Reported measurements

| composition | vacancy migration energy [eV], experimental |
|---|---|
| TlCl (cation migration, for Tl) | 0.5 |
| Al (Fm-3m, fcc) | 0.68 |
| Si | 2 |
| KCl (for Cl) | 0.89 |
| LiI (for Li) | 0.38 |
| KCl (cation migration, for K) | 0.71 |
| Cu0.9Zn0.1 (α-brass, from twice the 0.4 eV slope under 30 keV Ne bombardment, recombination regime) | 0.8 |
| Au (effective migration energy, irradiated, 99.9999% pure) | 0.85 |
| Si (doubly positive vacancy V2+, 150 to 180 K) | 0.32 |
| Li (Im-3m, bcc) | 0.038 |
| NiAl | 2.1 |
| BaF2 (for F) | 0.57 |
| Pb (fcc) | 0.6 |
| Al (Fm-3m, fcc) | 0.59 |
| Si (Fd-3m, diamond) | 0.45 |
| Al (Fm-3m, fcc, diffusion activation energy minus positron vacancy formation energy) | 0.68 |
| KCl (Fm-3m, NaCl structure, for Cl) | 0.99 |
| KF (Fm-3m, rock salt, for K) | 1 |
| Mo (Im-3m, bcc, self-diffusion energy minus vacancy formation energy) | 1.74 |
| Cu (Fm-3m, fcc) | 0.72 |
| AgBr (from mobility times T, for Ag) | 0.34 |
| Ni (Fm-3m, fcc, monovacancy) | 1.3 |
| KI (Fm-3m, NaCl structure, for I) | 1.29 |
| NaCl (for Na) | 0.78 |